Experimental results

[lab-measured] Si (electron-irradiated p-type Czochralski, for divacancy): defect level above the valence band = 0.17 eV
[lab-measured] SiC (P63mc, 4H, acceptor, for B): defect level above the valence band = 0.29 eV
[lab-measured] Si (X-center, both substitutional, for In-C pair): defect level above the valence band = 0.11 eV
[lab-measured] Ge (acceptor, one of two deep levels, for Cu): defect level above the valence band = 0.33 eV
[lab-measured] GaP (F-43m, zincblende, deep acceptor, for Cu): defect level above the valence band = 0.54 eV
[lab-measured] SiC (P63mc, 6H, deep boron D center, acceptor-like, for B-C vacancy pair): defect level above the valence band = 0.55 eV
[lab-measured] Ge (acceptor, for Au): defect level above the valence band = 0.46 eV
[lab-measured] InAs (F-43m, acceptor, for Si): defect level above the valence band = 0.02 eV
[lab-measured] CdTe (acceptor, -2/- transition, for Cd vacancy): defect level above the valence band = 0.24 eV
[lab-measured] GaAs (acceptor, for Cr, 300 K): defect level above the valence band = 0.7 eV
[lab-measured] Ge (acceptor, for vacancy-oxygen pair): defect level above the valence band = 0.32 eV
[lab-measured] SiC (film, 6H, acceptor, lightly doped epilayer (6e15 cm-3 Al), fit with microcanonical distribution including excited states, for Al): defect level above the valence band = 0.2 eV